Values from experiment

Experiments find that TiC (film, typical coating value) has a linear thermal expansion coefficient of 8.3 10⁻⁶/K. Experiments find that C60 (averaged value) has a linear thermal expansion coefficient of 21 10⁻⁶/K.